formula	volume thermal expansion coefficient (measured) [10⁻⁶/K]
Sn	75.6
MgTiO3 (R-3, powder, geikielite, 25 C value of fit over 25-890 C, 298 K)	28
Al2O3 (298 K)	15.1
SiO2 (quartz, 293 K)	34
CsBr	139
Mg2SiO4 (Fd-3m, spinel, in vacuum, from Grüneisen-theory fit to measured V/V0, 493 K)	21.1
RbCl (Fm-3m, NaCl type, 298 K)	108
I (orthorhombic, 298 K)	250
Fe0.202Mg1.798SiO4 (olivine, 673 K)	31
Tl (three times linear coefficient)	90
MgSiO3 (R-3, polycrystal, akimotoite (ilmenite type), zero-pressure value from thermal equation of state fit, combined with earlier zero-pressure expansion data)	24.1
BiCl3 (mean over range, 78 to 194 K)	150
HfScMo2VO12 (Pbcn, orthorhombic)	-6.34
RbCdF3 (Pm-3m, perovskite (cubic), 298 K)	40.4
KNO3 (relative to volume extrapolated to 0 C, 403.65 to 427.55 K)	280.6
Zn (three times linear coefficient)	93
SiO2 (α-quartz, 298 K)	35.5
Mg3Al2Si3O12 (garnet)	25.7
CaMg0.93Fe0.07SiO4 (Pnma, monticellite, 298 to 1068 K)	29.7
Ti (500 K)	29.5
FeAl2O4 (Fd-3m, hercynite, 300 K)	15.6
KBr (298 K)	126
K2SO4 (mean over range, 78 to 195 K)	70
UO2.03 (Fm-3m, uraninite, 300 K)	24.5
Ca3Al2Si3O12 (298 K)	18
Na (bcc, solid near melting point)	220
Al2SiO5 (sillimanite, 673 K)	18
LaCO3F (powder, bastnäsite, 298 K)	43.2
H2O (ice Ih, 213.15 K)	126
Mg2SiO4 (forsterite, 298 to 1273 K)	28.2
SbBr3 (mean over range, 194 to 290 K)	260
KCl (300 K)	110.8